Experimental results

[experimental] Y (α, hcp): density = 4.478 g/cm³
[experimental] Sr3Sn2S7 (orthorhombic): density = 4.31 g/cm³
[experimental] InBr (orthorhombic, 298 K): density = 4.96 g/cm³
[experimental] Th2N2Bi (I4/mmm, (Na0.25Bi0.75)2O2Cl type): density = 10.3 g/cm³
[experimental] Co58Ta7B35 (amorphous): density = 8.96 g/cm³
[experimental] Ba(Pr0.5Pa0.5)O3 (perovskite-type): density = 7.085 g/cm³
[experimental] Mn4SiO7 (welinite): density = 4.47 g/cm³
[experimental] LiIO3 (α, hexagonal, 293 K): density = 4.5 g/cm³